Measured properties

Experiment gives ZnO (bare mass, nearly isotropic) an electron mass of 0.23 m_e.

Experiments find that ZnO (film, density-of-states, minimum value at low carrier density, sputtered film) has an electron mass of 0.24 m_e.

Experiment gives InAs (F-43m, sphalerite) an electron mass of 0.028 m_e.